Measured properties

- SiC (F-43m, polycrystal, 3C, 293 K): heat capacity (measured) 28 J/(mol K)
- Ta5Si3 (298.15 K): heat capacity (measured) 181 J/(mol K)
- KBr (cubic): heat capacity (measured) 52 J/(mol K)
- Bi (ordinary temperatures): heat capacity (measured) 26 J/(mol K)
- U (α, 298 K): heat capacity (measured) 28 J/(mol K)
- Mg(NO3)2 (cubic, 298 K): heat capacity (measured) 142 J/(mol K)
- Au (Fm-3m, fcc, 291 K): heat capacity (measured) 26 J/(mol K)
- Hg2SO4 (298 K): heat capacity (measured) 132 J/(mol K)
- KH2PO4 (290 to 321 K): heat capacity (measured) 119 J/(mol K)
- Pt: heat capacity (measured) 26 J/(mol K)
- Bi (mean specific heat): heat capacity (measured) 26 J/(mol K)
- B2O3 (crystallised powder, 99.7% pure, 295.1 K): heat capacity (measured) 62 J/(mol K)
- Fe (298 K): heat capacity (measured) 25 J/(mol K)
- Nb2O5 (crystalline, heated to 1050 C beforehand, 300 K): heat capacity (measured) 136 J/(mol K)
- Ru (P63/mmc, hcp, 298 K): heat capacity (measured) 24 J/(mol K)
- PbS (Fm-3m, galena, 289 to 324 K): heat capacity (measured) 49 J/(mol K)
- W (commercially pure, 298 K): heat capacity (measured) 25 J/(mol K)
- CaUO4 (rhombohedral, 298.15 K): heat capacity (measured) 124 J/(mol K)
- Be (P63/mmc, α, hcp, approximate, 293 K): heat capacity (measured) 16 J/(mol K)
- La (298 K): heat capacity (measured) 28 J/(mol K)
- H3BO3 (298 K): heat capacity (measured) 86 J/(mol K)
- Na2CrO4 (300 K): heat capacity (measured) 143 J/(mol K)
- Si (Fd-3m, diamond, mean over range, 283 to 373 K): heat capacity (measured) 21 J/(mol K)
- Ni11As8 (298.15 K): heat capacity (measured) 552 J/(mol K)